Experimental results

As measured, Ti (P63/mmc, alpha, along a) is found to have a Young's modulus of 100 GPa.

As measured, Fe (293 K) is found to have a Young's modulus of 196 GPa.

SiC (ceramic, commercial armour ceramic, density 3.16 g/cm3) was studied experimentally, and its Young's modulus equals 440 GPa.

As measured, Nb (polycrystal, cast niobium, 2470 K) is found to have a Young's modulus of 96 GPa.

Al2Cu (polycrystal, body-centered tetragonal) was studied experimentally, and its Young's modulus equals 94.54 GPa.

As measured, Cu (film, nanocrystalline film, 26 nm grain size) is found to have a Young's modulus of 108 GPa.

As measured, ZrO2 (298 K) is found to have a Young's modulus of 171 GPa.

As measured, Fe (293 K) is found to have a Young's modulus of 206 GPa.